Reported measurements

| formula | linear thermal expansion coefficient [10⁻⁶/K], experimental |
|---|---|
| GaN (P63mc, film, wurtzite, on sapphire, along a, 700 to 900 K) | 5.59 |
| Y2Fe14B (P42/mnm, above Curie temperature (paramagnetic), along a) | 12.6 |
| LiNbO3 (approximate value, along c) | 5 |
| Al (573 to 873 K) | 31.3 |
| WC (ceramic, sintered) | 3.8 |
| AgCN (along the M-CN chains, along chain direction, 90 to 490 K) | -23.9 |
| Zn (293 K) | 29.39 |
| HfO2 (monoclinic, 273 to 673 K) | 6.5 |
| Th (303 to 773 K) | 11.9 |
| ZnS (cubic) | 6.9 |
| PbTe (300 K) | 20 |
| Al2O3 (ceramic, 99.8% alumina, sintered, not fully dense, 298 to 773 K) | 7.3 |
| NbC (Fm-3m, B1, mean coefficient) | 7.8 |
| Gd2O3 (approximate, one value for several rare-earth oxides, 298 to 933 K) | 8.1 |
| S (313 K) | 64.1 |
| Ti (hcp, 293 to 313 K) | 8.4 |
| CsBr (Pm-3m, CsCl structure, 300 K) | 46.1 |
| Ho5Co6Sn18 (I41/acd, polycrystal, Tb5Rh6Sn18 type, along a, 298 to 753 K) | 10.3 |
| Ti (polycrystal, commercially pure, wrought, 293 to 1088 K) | 10.1 |
| Nb3B4 (300 to 1300 K) | 9.9 |
| Sr2CoMoO6 (perovskite, oxygen-deficient, in 5% H2-N2, 543 to 1123 K) | 11.2 |
| CsF (298 K) | 32 |
| CsBr (100 K) | 38.6 |
| NdBa0.5Sr0.5Co1.9Cu0.1O5.37 (P4/mmm, ceramic, tetragonal double perovskite, mean, in air, 308 to 1173 K) | 22.54 |
| La0.90Sr0.10Ga0.76Mg0.19Co0.05O3 (ceramic, perovskite, oxygen-deficient, O3-delta, 300 to 1473 K) | 12.7 |
| MgO (1073 K) | 14.1 |
| Al6Si2O13 (mullite, mean over range, 273 to 1273 K) | 5.3 |
| Al2O3 (particles or whiskers) | 7 |
| Be (P63/mmc, hcp, longitudinal direction, 373 K) | 11 |
| Mg2SiO4 (forsterite, along b, 300 K) | 11.3 |
| SrTiO3 | 8.63 |
| MgO (Fm-3m, periclase, 293 to 373 K) | 11.2 |